{"formula": "Ba7.97Ga13.9Al1.95Sn30.2 (I-43m, 3.9e+19 carriers per cm³, type-VIII clathrate, n-type, 300 K)", "source": "measured", "unit cell": "a = 11.609 Å"}
{"formula": "Y2Fe14B (tetragonal)", "source": "measured", "unit cell": "a = 8.732 Å, c = 11.946 Å"}
{"formula": "NdMg0.5Ti0.5O3 (perovskite, pseudocubic cell, orthorhombic)", "source": "measured", "unit cell": "a = 3.9 Å"}
{"formula": "PrCo2.7Ga2.3 (HoNi2.6Ga2.4 type)", "source": "measured", "unit cell": "a = 8.876 Å, c = 4.111 Å"}
{"formula": "NaLaS2 (Fm-3m, NaCl type)", "source": "measured", "unit cell": "a = 5.881 Å"}
{"formula": "MgY6Si2S14 (hexagonal)", "source": "measured", "unit cell": "c = 5.619 Å"}
{"formula": "LiC6 (P6/mmm, first-stage graphite intercalate)", "source": "measured", "unit cell": "c = 3.706 Å"}
{"formula": "Ni4Al2(OH)12CO3 (powder, hydrotalcite type, hydrated, interlayer water content not stated; aged coprecipitate)", "source": "measured", "unit cell": "a = 3.02 Å, c = 22.432 Å"}
{"formula": "TaSe2 (α)", "source": "measured", "unit cell": "a = 3.43 Å, c = 12.74 Å"}
{"formula": "LiFeO2 (Fm-3m, cubic)", "source": "measured", "unit cell": "a = 4.158 Å"}
{"formula": "Er2Ni2Al (Mo2NiB2 type)", "source": "measured", "unit cell": "a = 5.347 Å, b = 8.374 Å, c = 4.157 Å"}
{"formula": "Mg(H2PO2)2(H2O)6 (cubic)", "source": "measured", "unit cell": "a = 10.31 Å"}
{"formula": "PdS (P42/m, tetragonal)", "source": "measured", "unit cell": "a = 6.429 Å, c = 6.611 Å"}
{"formula": "YCr3S6 (orthorhombic)", "source": "measured", "unit cell": "a = 12.75 Å"}
{"formula": "MgCl2(H2O)6 (bischofite)", "source": "measured", "unit cell": "a = 9.871 Å, b = 7.113 Å, c = 6.079 Å"}
{"formula": "LaAs (Fm-3m, NaCl type (B1))", "source": "measured", "unit cell": "a = 6.13 Å"}